Laboratory data

Measurements on CoFe2O4 (spinel, tetrahedral A site, for Fe) yield a hyperfine field of 51 T. Measurements on Pt0.1Fe0.9 (at Pt nucleus, magnitude only, for Pt) yield a hyperfine field of 108 T.